TlNO3 (298 K) | experimental | heat capacity 99.5 J/(mol K)
HfC (293 K) | experimental | heat capacity 34.2 J/(mol K)
Zn (P63/mmc, hcp, 293 K) | experimental | heat capacity 25.8 J/(mol K)
CoSO4(H2O)6 (298 K) | experimental | heat capacity 353 J/(mol K)
La (hcp, 298 K) | experimental | heat capacity 26 J/(mol K)
Os (mean over temperature range, 292 to 371 K) | experimental | heat capacity 24.7 J/(mol K)
ZnS (sphalerite, 298.15 K) | experimental | heat capacity 45.76 J/(mol K)
Te (P3121, A8, 298.15 K) | experimental | heat capacity 25.707 J/(mol K)